According to lab measurements, ZrO2 has a static permittivity of 29. According to lab measurements, InSb (4 K) has a static permittivity of 17.88. In the laboratory, TlCl shows a static permittivity of 32.7. In the laboratory, Ca0.7Nd0.2TiO3 (ceramic, at microwave frequency) shows a static permittivity of 107. According to lab measurements, LiTaO3 (component along modulating field, 298 K) has a static permittivity of 43. According to lab measurements, LiNbO3 (clamped, congruent, 1 mol% ZrO2, along c, 298 K) has a static permittivity of 30. In the laboratory, Al2O3 (ceramic, microwave frequency, approximate) shows a static permittivity of 9.5. According to lab measurements, La2O3 (gate dielectric material) has a static permittivity of 30. In the laboratory, La2Hf2O7 (film, 25 nm epitaxial film on Si(001), high frequency, approximate, 298 K) shows a static permittivity of 22. In the laboratory, NaBa2Nb5O15 (tetragonal, along c, 298 K) shows a static permittivity of 51. In the laboratory, BaTiO3 (ceramic, tetragonal, coarse-grained, approximate, 298 K) shows a static permittivity of 1500. In the laboratory, Zn1.55Ti0.11Zr0.44Fe0.9O4 (β) shows a static permittivity of 37. In the laboratory, Ca2B6O11(H2O)5 (colemanite, eps33 component, at 1 kHz, along c, 293 K) shows a static permittivity of 25. In the laboratory, MgAl2O4 (Fd-3m, ceramic, spinel, microwave frequency) shows a static permittivity of 7.9. In the laboratory, Bi3.5Nd0.5Ti3O12 (film, highly c-axis oriented) shows a static permittivity of 172. In the laboratory, Al2O3 (sapphire, at 1 MHz) shows a static permittivity of 10.4. In the laboratory, NdYBaZn0.45Cu0.55O5 (ceramic, microwave frequency) shows a static permittivity of 17.1. According to lab measurements, ZnWO4 (P2/c, ceramic, approximate, about 91% dense, 10 Hz to 1 MHz, 298 K) has a static permittivity of 20. In the laboratory, HfO2 (film, solution-processed, annealed at 200-400 C, approximate) shows a static permittivity of 12.4. In the laboratory, CaSiTiO5 (sphene, at 1 MHz, 298 K) shows a static permittivity of 45. According to lab measurements, Na0.5Sm0.5TiO3 (ceramic, perovskite, microwave frequency) has a static permittivity of 100.5. In the laboratory, BaTiO3 (ceramic, perovskite, tetragonal, clamped (constant strain), poled, along poling direction) shows a static permittivity of 1260. In the laboratory, SiC (wurtzite, 298 K) shows a static permittivity of 10. In the laboratory, HfO2 (film, at 1 MHz, 23 nm film, corrected for interface layer assumed SiO2) shows a static permittivity of 22. In the laboratory, Ta2O5 (amorphous, ac value) shows a static permittivity of 27.6. According to lab measurements, SiO2 (quartz, typical approximate value) has a static permittivity of 4.4. According to lab measurements, KAl2(AlSi3O10)(OH)2 (muscovite, clear mica, 298 K) has a static permittivity of 7.3. According to lab measurements, Sr0.8La0.2Fe11.8Co0.2O19 (ceramic, M-type hexaferrite, microwave frequency, crystallites aligned along c) has a static permittivity of 25. According to lab measurements, GaP (cubic, constant stress) has a static permittivity of 11.1. In the laboratory, ZrO2 (film, 10 nm film) shows a static permittivity of 15. According to lab measurements, CaCO3 (component 22, at 94 GHz, 298 K) has a static permittivity of 8.69. According to lab measurements, BeO (ceramic) has a static permittivity of 6.7.